Values from experiment

[measured] PbHgCu3BiSe5 (petrovicite, calculated from X-ray cell): density = 7.707 g/cm³
[measured] Fe0.717Al0.283: density = 6.53 g/cm³
[measured] ZnS (polycrystal, cubic, CVD, hot isostatically pressed, multispectral grade): density = 4.09 g/cm³
[measured] Pb2Cu(BO3)2 (P21/c, X-ray density): density = 7.172 g/cm³
[measured] Y6MnGe2S14 (hexagonal, calculated from X-ray cell): density = 4.11 g/cm³
[measured] Ca3N2 (hexagonal, 290 K): density = 2.63 g/cm³
[measured] Ag2Te (hessite, orthorhombic, calculated from X-ray cell): density = 8.35 g/cm³
[measured] SiO2 (tridymite, given as specific gravity): density = 2.26 g/cm³
[measured] SiO2 (amorphous, film, thermal oxide grown in dry O2): density = 2.27 g/cm³
[measured] CuSO4(H2O)5 (chalcanthite, printed as specific gravity): density = 2.3 g/cm³
[measured] CaSO4(H2O)2 (gypsum, specific gravity of mineral): density = 2.33 g/cm³
[measured] NaCaBeSi2O6F (leucophanite): density = 3 g/cm³
[measured] Cd (hexagonal, 293 K): density = 8.642 g/cm³
[measured] CrB2 (ceramic, listed as bulk density): density = 5.2 g/cm³
[measured] Ta (bcc): density = 16.655 g/cm³
[measured] Y3Al5O12 (Yb-doped): density = 4.56 g/cm³
[measured] PoO2 (cubic, 298 K): density = 8.9 g/cm³
[measured] Os (P63/mmc, hcp, 293 K): density = 22.51 g/cm³
[measured] Mg4Al4Si2O10(OH)8 (amesite): density = 2.7 g/cm³
[measured] ZrSiO4 (tetragonal): density = 4.56 g/cm³
[measured] MgSO4(H2O) (C2/c, kieserite, from X-ray cell): density = 2.589 g/cm³
[measured] Fe (actual density): density = 7.87 g/cm³
[measured] Cu26V2Sn6S32 (polycrystal, cubic, calculated from X-ray cell): density = 4.59 g/cm³
[measured] Be3N2: density = 2.71 g/cm³